Reported measurements

Task: give the experimental result for Ag (cubic, 293 K).
Answer: resistivity 1.58 μΩ cm

Q: What resistivity has been measured for Cr (conductivity, phonon-limited (ideal) part, 300 K)?
A: 12.8 μΩ cm.

Q: What resistivity has been measured for Re (hcp, 273 K)?
A: 18.9 μΩ cm.

Task: give the experimental result for Fe0.990Ni0.010 (293 K).
Answer: resistivity 12 μΩ cm

Q: What resistivity has been measured for Ta (600 K)?
A: 27.4 μΩ cm.

Task: give the experimental result for Cu (polycrystal, electrolytic copper, 293 K).
Answer: resistivity 1.72 μΩ cm

Task: give the experimental result for Mg (P63/mmc, hcp, 273 K).
Answer: resistivity 4.42 μΩ cm

Task: give the experimental result for Fe0.737Al0.097Si0.166.
Answer: resistivity 85 μΩ cm

Task: give the experimental result for Mo2Ti2AlC3 (ceramic, conductivity, 99% dense, 300 K).
Answer: resistivity 244 μΩ cm

Q: What resistivity has been measured for Fe (303 K)?
A: 10.52 μΩ cm.

Task: give the experimental result for (NbSe4)10I3 (298 K).
Answer: resistivity 15000 μΩ cm

Task: give the experimental result for Pb (standard cable-conductor value, 293 K).
Answer: resistivity 21.4 μΩ cm